According to lab measurements, Hg3S2SiF6 (α, orthorhombic) has a unit cell of a = 12.219 Å, b = 14.902 Å, c = 22.334 Å. According to lab measurements, SiC (α) has a unit cell of a = 3.087 Å, c = 15.117 Å. According to lab measurements, Li2CsC60 (fcc, 298 K) has a unit cell of a = 14.075 Å. According to lab measurements, (Ni0.50Fe0.50)3(PO4)2 (sarcopside) has a unit cell of a = 10.306 Å, b = 4.717 Å, c = 5.959 Å.